Laboratory data

Measurements on Zr yield a linear thermal expansion coefficient of 5.05 10⁻⁶/K.

Measurements on Cr (300 K) yield a linear thermal expansion coefficient of 6.6 10⁻⁶/K.

Measurements on WC (298 to 2273 K) yield a linear thermal expansion coefficient of 5.82 10⁻⁶/K.

Measurements on NdBa0.5Sr0.5Co2O5 (P4/mmm, ceramic, tetragonal layered double perovskite, oxygen content 5+delta; includes oxygen loss on heating, 308 to 1173 K) yield a linear thermal expansion coefficient of 24.28 10⁻⁶/K.

By experiment, one obtains for CaMg0.5AlSi1.5O6 (clinopyroxene, mean from room temperature, along c) a linear thermal expansion coefficient of 7.9 10⁻⁶/K.

By experiment, one obtains for Al2O3 (R-3c, ceramic, α (corundum), 99.9% alumina, 298 to 1373 K) a linear thermal expansion coefficient of 8 10⁻⁶/K.

Measurements on ZrB2 (P6/mmm, ceramic, AlB2 type (C32)) yield a linear thermal expansion coefficient of 6.88 10⁻⁶/K.

By experiment, one obtains for Ti (373 K) a linear thermal expansion coefficient of 8.55 10⁻⁶/K.

Measurements on NiFe2O4 (trevorite, 298 K) yield a linear thermal expansion coefficient of 7.9 10⁻⁶/K.

Measurements on K2SO4 (along c, 300 K) yield a linear thermal expansion coefficient of 42.6 10⁻⁶/K.

Measurements on SiO2 (amorphous, fused silica, 800 K) yield a linear thermal expansion coefficient of 0.47 10⁻⁶/K.

By experiment, one obtains for TiO2 (in the basal plane) a linear thermal expansion coefficient of 6.8 10⁻⁶/K.

Measurements on Al2O3 (α, long fibre, about 10 um diameter) yield a linear thermal expansion coefficient of 8 10⁻⁶/K.

Measurements on Al2O3 (50 to 873 K) yield a linear thermal expansion coefficient of 6.2 10⁻⁶/K.

By experiment, one obtains for Al18B4O33 (orthorhombic, whisker) a linear thermal expansion coefficient of 1.9 10⁻⁶/K.

Measurements on Pb0.689In0.311 (20 wt% In alloy, 300 K) yield a linear thermal expansion coefficient of 27 10⁻⁶/K.